Gap
- barium monoxide (BaO): 4.0 eV
- TiO2 (rutile): 3.0 eV